Laboratory data

When NaCa2Al5Si5O20(H2O)6 (thomsonite, mineral, specific gravity) is measured, the density is 2.3 g/cm³.
When CaCO3 (Pnma, aragonite, X-ray density) is measured, the density is 2.929 g/cm³.
When Pb4As2S6ICl (mutnovskite, calculated from X-ray cell) is measured, the density is 6.177 g/cm³.
When LiMn2O4 is measured, the density is 4.32 g/cm³.
Researchers measured Ca2Al2O5(H2O)8 (α, printed as relative density) and found that its density is 1.95 g/cm³.
When BaNa2Al4Si4O16 (banalsite) is measured, the density is 3.06 g/cm³.
Researchers measured FeOOH (Pnma, goethite (α)) and found that its density is 4.26 g/cm³.
Researchers measured In2Cl4 and found that its density is 3.62 g/cm³.